[experimental] CuInO2 (R-3m, delafossite, for Cu-O): bond length = 1.845 Å
[experimental] Pb3O4 (P42/mbc, minium, Pb(II)-O, one shorter bond, for Pb-O): bond length = 2.183 Å
[experimental] YBa2Cu3O6.66 (orthorhombic, Cu1-O4 (apical) bond, for Cu-O, 298 K): bond length = 1.841 Å
[experimental] Bi1.8Ce0.2Mo3O12 (powder, ordered defect scheelite, Mo(2)-O(6) bond, for Mo-O): bond length = 1.98 Å
[experimental] Na2TiSi4O11 (narsarsukite, single shortest of 6 bonds, for Ti-O): bond length = 1.9 Å
[experimental] AlF3 (rhombohedral, for Al-F): bond length = 1.79 Å
[experimental] Pb0.45Ca0.55Fe0.5(Nb0.4Ta0.6)0.5O3 (ceramic, perovskite, average B-site to oxygen distance, for Fe/Nb/Ta-O): bond length = 1.9693 Å
[experimental] Ni(BrO4)2(H2O)6 (P-3, libration corrected, for Ni-O): bond length = 2.06 Å
[experimental] MgCr2O4 (Fd-3m, spinel, tetrahedral A site, for Mg-O): bond length = 1.966 Å
[experimental] Am2Zr2O7 (Fm-3m, defect fluorite, disordered by self-irradiation, for Zr-O): bond length = 2.15 Å
[experimental] NbSe3 (Se-Se pair in chain with longest pair, for Se-Se): bond length = 2.91 Å
[experimental] Ir (Fm-3m, fcc, for Ir-Ir, 298 K): bond length = 2.714 Å
[experimental] CoF2 (P42/mnm, rutile, four equatorial bonds of octahedron, for Co-F): bond length = 2.049 Å
[experimental] Mg2SiO4 (forsterite (olivine), mean of six, M2 site, for Mg-O): bond length = 2.129 Å
[experimental] (NH4)3MoO(O2)F5 (within peroxo ligand, for O-O): bond length = 1.36 Å
[experimental] FeAs (Pnma, MnP type, for Fe-As): bond length = 2.43 Å
[experimental] C (P63mc, graphite, for C-C): bond length = 1.42 Å
[experimental] Sr2Fe0.9V0.1MoO6 (I4/m, powder, double perovskite, Mo-O(2), 4 bonds per octahedron, for Mo-O, 300 K): bond length = 1.968 Å
[experimental] Np (P4212, β, for Np-Np, 586 K): bond length = 2.76 Å
[experimental] NaAlSi3O8 (high albite, shortest cation-oxygen distance, for Na-O): bond length = 2.348 Å
[experimental] Dy2(SO4)3(H2O)8 (to O(2), one of eight Dy-O, for Dy-O): bond length = 2.308 Å
[experimental] Ca (α, ccp, for Ca-Ca, 291 K): bond length = 3.94 Å
[experimental] Cr(NH3)6MnF6 (Pa-3, for Cr-N): bond length = 2.067 Å
[experimental] CaMgSi2O6 (C2/c, diopside, mean of 8 bonds, M2 site, for Ca-O): bond length = 2.498 Å
[experimental] Pd80Ge20 (amorphous, mean first-neighbour distance, for Ge-Pd): bond length = 2.49 Å
[experimental] Br2 (solid, intramolecular, for Br-Br): bond length = 2.27 Å
[experimental] Sm (hexagonal, for Sm-Sm, 298 K): bond length = 3.587 Å
[experimental] KN3 (I4/mcm, KHF2 type, tetragonal, for N-N): bond length = 1.16 Å
[experimental] AgI (ZnS type, 4:4 coordination, for Ag-I): bond length = 2.8 Å
[experimental] Cu3(AsO4)2 (P21/c, lammerite, average over As-O bonds, for As-O): bond length = 1.69 Å
[experimental] Ir (fcc, for Ir-Ir, 298 K): bond length = 2.71 Å
[experimental] GeS2 (low-pressure phase, for Ge-S): bond length = 2.19 Å